Measured properties

## TlCl (for Tl, 563 to 673 K)
Measured results
diffusion prefactor D0: 0.58 cm²/s